Values from experiment

Q: What Frenkel pair formation energy has been measured for AgCl (for Ag)?
A: 1.43 eV.

Q: What Frenkel pair formation energy has been measured for AgCl (for Ag)?
A: 1.49 eV.